Reported measurements

MgBaF4 (orthorhombic, Hill average of measured single-crystal constants, 293 K) | experimental | shear modulus 33 GPa
Cu (fcc, Reuss average from single-crystal elastic constants, 298 K) | experimental | shear modulus 40 GPa
C60 (Fm-3m, fcc, 298 K) | experimental | shear modulus 4.8 GPa
Mg | experimental | shear modulus 18 GPa
Au (624 K) | experimental | shear modulus 21 GPa
Mg58.5Cu30.5Y11 (amorphous) | experimental | shear modulus 20 GPa
CsI (CsCl type) | experimental | shear modulus 7.3 GPa
Cd (static) | experimental | shear modulus 23 GPa
NaI (Fm-3m) | experimental | shear modulus 8.4 GPa
LiF (polycrystal, cubic, 293 K) | experimental | shear modulus 48 GPa
Y | experimental | shear modulus 26 GPa
PbS (300 K) | experimental | shear modulus 27 GPa
KCl | experimental | shear modulus 10 GPa
Fe (polycrystal, soft iron) | experimental | shear modulus 77 GPa
Ba2Si2TiO8 (fresnoite, isotropic average, 298 K) | experimental | shear modulus 43 GPa
Pb (fcc) | experimental | shear modulus 5 GPa